composition	thermal conductivity (measured) [W/(m K)]
SiO2 (amorphous, fused quartz, 298 K)	1.17